Values from experiment

compound & method & zone-centre LO phonon [meV] \\
\hline
ZnSe & experiment & 31.7 \\
AgCl (1.8 K) & experiment & 24 \\
Cd0.55Mn0.45Te (CdTe-like LO1 mode, 300 K) & experiment & 19.2 \\
GaN (P63mc, wurtzite) & experiment & 92 \\
Hg0.788Cd0.212Te (CdTe-like mode) & experiment & 19.6 \\
BN (F-43m, zinc blende, approximate) & experiment & 162 \\
ZnTe & experiment & 26 \\
CuCl & experiment & 27.2 \\
MgO (Fm-3m, rocksalt) & experiment & 92.2 \\
ZnO (from replicas of Cu green band) & experiment & 72 \\
AlP (F-43m, zincblende, 300 K) & experiment & 61.98 \\